According to lab measurements, Mg2Sn (absorption edge extrapolation, 85 K) has an optical gap of 0.3 eV.
In the laboratory, TaON (film, anatase) shows an optical gap of 2.37 eV.
According to lab measurements, CdO (film, doped with 2.6% In, on MgO(100)) has an optical gap of 3.18 eV.
In the laboratory, CdS (bulk) shows an optical gap of 2.5 eV.
According to lab measurements, Ce2O3 (optical) has an optical gap of 2.3 eV.
In the laboratory, Si (amorphous, film, hydrogenated (a-Si:H), optical absorption) shows an optical gap of 1.72 eV.
According to lab measurements, ZrO2 (film, mixed monoclinic and orthorhombic, as-deposited by sputtering, unannealed) has an optical gap of 5.82 eV.
According to lab measurements, Cs2Hg6S7 (direct, from alpha^2 extrapolation, optical absorption) has an optical gap of 1.63 eV.
In the laboratory, CuIn0.65Al0.35Se2 (film, absorber layer in photovoltaic device) shows an optical gap of 1.45 eV.
In the laboratory, CuSe3Br (approximate value, spectral reflectance, 298 K) shows an optical gap of 2.0 eV.
In the laboratory, TiO2 (P42/mnm, rutile, absorption edge and photoconduction threshold, optical absorption edge) shows an optical gap of 3.05 eV.
According to lab measurements, CuInSe2 (film, 6.4e+18 carriers per cm³, p-type, screen printed and sintered at 700 C) has an optical gap of 1.0 eV.